Laboratory data

## InP
Measured results
static permittivity: 12.55

## Bi3.9Ti2.85W0.15O12 (ceramic, Fe2O3 added, 298 K)
Measured results
static permittivity: 156.8

## Gd2O3 (amorphous)
Measured results
static permittivity: 12

## Si (at 10 GHz, high resistivity)
Measured results
static permittivity: 12

## BaTiO3 (tetragonal, constant stress, poled multidomain, 90° domain size 6 um, along [111], 298 K)
Measured results
static permittivity: 2679

## Ba0.4Sr0.6TiO3 (film, 34 nm thick film on RuO2)
Measured results
static permittivity: 200

## SiO2 (amorphous, film, plasma CVD, 10-20 um thick, 298 K)
Measured results
static permittivity: 4

## Al2O3 (sapphire, microwave substrate)
Measured results
static permittivity: 9.4

## CaTiO3 (perovskite, monoclinic (pseudocubic), 294 K)
Measured results
static permittivity: 140

## KH2PO4 (at 1 MHz, along a, 298 K)
Measured results
static permittivity: 44.3

## Ba0.75Bi8.32Ti7O27 (BiT-BBTi superlattice-structured (m=3 and m=4) layered perovskite, at 1 MHz, along c, 298 K)
Measured results
static permittivity: 195

## SiO2 (quartz, constant strain (clamped), in the basal plane)
Measured results
static permittivity: 4.5

## BaBi2Ta2O9 (made by combustion synthesis)
Measured results
static permittivity: 49

## LaAlO3 (microwave frequencies)
Measured results
static permittivity: 23.4

## KH2AsO4 (tetragonal, point group -42m, clamped, in the basal plane)
Measured results
static permittivity: 53

## ZnTiO3 (293 K)
Measured results
static permittivity: 27

## (K0.48Na0.52)0.96Li0.04Nb0.85Ta0.15O3 (ceramic, perovskite, at 10 kHz)
Measured results
static permittivity: 465

## Mg0.95Co0.05TiO3 (film, at 10 GHz, maximum value obtained, RF sputtered)
Measured results
static permittivity: 17.3

## NaNO2 (small AC field, along c, 298 K)
Measured results
static permittivity: 8

## BaTiO3 (ceramic, poled ceramic, effective eps33 along poling axis)
Measured results
static permittivity: 1700

## Pb0.8Sn0.2Te
Measured results
static permittivity: 428

## BaTi0.3Ga0.35Nb0.35O3 (ceramic, at microwave frequency)
Measured results
static permittivity: 47

## PbZr0.51Ti0.49O3 (ceramic, tetragonal perovskite, hot-pressed at 1200 C, 1700 psi, 2 h; density 7.63 g/cm3, 298 K)
Measured results
static permittivity: 889

## H2O (ice Ih, 193.15 K)
Measured results
static permittivity: 136.6

## Nd2S3 (I-43d, γ, Th3P4-defect structure)
Measured results
static permittivity: 13

## CdS (P63mc, wurtzite, clamped (constant strain), isotropic average)
Measured results
static permittivity: 9.7

## HgSe
Measured results
static permittivity: 25.6

## ZnO (P63mc, wurtzite, from infrared, 298 K)
Measured results
static permittivity: 8.15

## BaTb0.01Sn0.1Ti0.89O3 (ceramic, sintered at 1350 C, 298 K)
Measured results
static permittivity: 9069

## HgS (synthetic crystal, in the basal plane, 80 K)
Measured results
static permittivity: 16.85

## TlBr (Pm-3m, CsCl type)
Measured results
static permittivity: 29.8

## MgTi2O5 (ceramic, microwave frequency)
Measured results
static permittivity: 17.4